Measured properties

Measurements on Mn (beta-Mn) yield a unit cell of a = 6.315 Å.